Experimental results

compound, source, superconducting temperature [K]
"NbN (film, thin film on AlN-buffered GaAs)", experimental, 10.3
PdH, experimental, 9.1
"EuBa2Cu3O7 (slightly oxygen deficient, O7-x with x not stated; transition width below 1 K)", experimental, 94
"YbAlB4 (β, zero field)", experimental, 0.08
Rh3.4Ru0.6B4 (tI72 (LuRu4B4 type)), experimental, 8.38
K3C60, experimental, 19
RhY3, experimental, 0.65
"Eu1.85Ce0.15CuO4 (I4/mmm, ceramic, T', approximate, annealed in argon, oxygen reduced by 0.04)", experimental, 12